Experimental results

Measurements on ReSi1.75 (body-centered orthorhombic, orthorhombic description of slightly triclinic lattice) yield a unit cell of a = 3.128 Å, b = 3.144 Å, c = 7.677 Å.
Measurements on Zr (Im-3m, bcc, phase stable above 852 C) yield a unit cell of a = 3.61 Å.
By experiment, one obtains for NaWO3 (Pm-3m, cubic perovskite) a unit cell of a = 3.862 Å.
Measurements on Ba2(V5O8)(PO4)4 (I1m1 setting) yield a unit cell of a = 7.641 Å, b = 22.777 Å, c = 11.616 Å.
By experiment, one obtains for NaMg3Al6B3Si6O27(OH)4 (R3m, dravite (tourmaline), 298 K) a unit cell of a = 15.942 Å, c = 7.22 Å.
Measurements on Nb2C (P63/mmc, hexagonal, Mo2C type) yield a unit cell of a = 3.126 Å, c = 4.965 Å.
By experiment, one obtains for CuNd3SnSe7 (hexagonal) a unit cell of a = 10.5 Å, c = 6.252 Å.
By experiment, one obtains for Bi2Sr2CaCu2O8 (I4/mmm) a unit cell of a = 3.836 Å.
By experiment, one obtains for LaCo4B (P6/mmm, CeCo4B type, 298 K) a unit cell of a = 5.185 Å.
By experiment, one obtains for K0.5Bi4.5Ti4O15 a unit cell of c = 41.2 Å.
Measurements on TiSe (P63/mmc, NiAs type) yield a unit cell of a = 3.566 Å, c = 6.232 Å.
Measurements on LaCO3F (powder, bastnäsite, 723 K) yield a unit cell of a = 7.234 Å, c = 9.873 Å.
By experiment, one obtains for Na3ThF7 (hexagonal) a unit cell of a = 12.713 Å, c = 10.377 Å.
Measurements on CrSe (P63/mmc, NiAs type, given for 50-53.5 at% Se) yield a unit cell of a = 3.68 Å, c = 6.02 Å.
By experiment, one obtains for Pu (Fm-3m, δ (ccp), 593 K) a unit cell of a = 4.638 Å.
Measurements on Mo2C (hexagonal, W2C type) yield a unit cell of a = 3.002 Å, c = 4.724 Å.
Measurements on ZnCr2O4 (Fd-3m, spinel) yield a unit cell of a = 8.3 Å.
By experiment, one obtains for AgSbTe2 (composition possibly Ag19Sb29Te52, 298 K) a unit cell of a = 6.078 Å.
By experiment, one obtains for CaCO3 (R-3c, powder, calcite, precipitated at 80 C, no additive) a unit cell of a = 4.99 Å, c = 17.062 Å.
Measurements on BaMnF4 (orthorhombic) yield a unit cell of c = 5.984 Å.
By experiment, one obtains for Zn6Mg3Y (Z-phase, hexagonal) a unit cell of a = 14.579 Å, c = 8.687 Å.
By experiment, one obtains for ZrN (Fm-3m, B1) a unit cell of a = 4.577 Å.
By experiment, one obtains for Pb6Bi2S9 (heyrovskyite) a unit cell of a = 13.712 Å.
Measurements on (NH4)2PtCl6 (powder, cubic) yield a unit cell of a = 9.84 Å.